Measured properties

Cu0.787Ni0.213 (273 K) was studied experimentally, and its resistivity equals 25.46 μΩ cm.

As measured, Pb (cubic, 293 K) is found to have a resistivity of 20.7 μΩ cm.

As measured, Cr (298 K) is found to have a resistivity of 13.5 μΩ cm.

As measured, Ag0.297Pd0.703 (30 wt% Ag, 293 K) is found to have a resistivity of 40.6 μΩ cm.

Pt0.823Ru0.177 (composition converted from weight percent) was studied experimentally, and its resistivity equals 43 μΩ cm.

TbB12 (Fm-3m, UB12 type, 293 K) was studied experimentally, and its resistivity equals 12 μΩ cm.

Pt0.847Rh0.125Au0.028 (293 K) was studied experimentally, and its resistivity equals 21 μΩ cm.

FeCoNiMn0.25Al0.25 (polycrystal, fcc, as-cast) was studied experimentally, and its resistivity equals 100 μΩ cm.

As measured, Ti2AlN (residual resistivity ratio 2.8, 300 K) is found to have a resistivity of 34.3 μΩ cm.

As measured, W (aged filament, 800 K) is found to have a resistivity of 18.51 μΩ cm.

As measured, Sn (293 K) is found to have a resistivity of 11.8 μΩ cm.

As measured, Pd (heading says room temperature, text says near 0 C) is found to have a resistivity of 10.2 μΩ cm.

U (polycrystal, residual resistivity subtracted, 200 K) was studied experimentally, and its resistivity equals 21.1 μΩ cm.

TiN (Fm-3m, rock-salt) was studied experimentally, and its resistivity equals 14 μΩ cm.

As measured, Pb (Fm-3m, fcc, ideal resistivity, impurity part subtracted, 273.15 K) is found to have a resistivity of 19.3 μΩ cm.

As measured, Cu (commercial purity, grade T1) is found to have a resistivity of 1.7 μΩ cm.

As measured, FeSi2 (α, bulk material, depends strongly on preparation) is found to have a resistivity of 350 μΩ cm.

As measured, Sc (approximate) is found to have a resistivity of 63 μΩ cm.

Ta (bcc, 1773 K) was studied experimentally, and its resistivity equals 71 μΩ cm.

Bi (polycrystal, 273 K) was studied experimentally, and its resistivity equals 110.3 μΩ cm.

As measured, YBa2Cu4O8 (negative temperature coefficient along c, along c, 300 K) is found to have a resistivity of 10000 μΩ cm.

As measured, Th (273 K) is found to have a resistivity of 13.8 μΩ cm.

Nb (polycrystal, 99.9% pure wire, vacuum annealed at 1000 C, 333 K) was studied experimentally, and its resistivity equals 17.1 μΩ cm.

As measured, Mg (polycrystal, 923 K) is found to have a resistivity of 15.35 μΩ cm.

As measured, Ni0.771Fe0.224Ti0.005 (composition converted from weight percent, balance Fe) is found to have a resistivity of 21 μΩ cm.

Fe (bcc, 293 K) was studied experimentally, and its resistivity equals 9.61 μΩ cm.

As measured, K (conductivity, 291 K) is found to have a resistivity of 6.71 μΩ cm.

As measured, Cu0.284Ni0.716 (30 wt% Cu, 350 K) is found to have a resistivity of 44.51 μΩ cm.

As measured, Sn (273 K) is found to have a resistivity of 10.5 μΩ cm.

As measured, Ag0.010Pd0.990 (1 wt% Ag, 100 K) is found to have a resistivity of 3.97 μΩ cm.

As measured, Ti2AlN (residual resistivity ratio 8.6, 300 K) is found to have a resistivity of 25 μΩ cm.

NbCoSb (polycrystal, 6.1e+21 carriers per cm³, half-Heusler, hot pressed, nominal composition, small amount of impurities, 298 K) was studied experimentally, and its resistivity equals 285 μΩ cm.